Values from experiment

Experiments find that Zn0.19Ni0.43Cu0.38 (fcc, main ternary interdiffusion coefficient, Cu solvent-fixed frame, for Ni, 1048 K) has a diffusion coefficient of 1.2e-11 cm²/s.

Experiments find that Pr (α, for Au, along c, 1013 K) has a diffusion coefficient of 4.4e-06 cm²/s.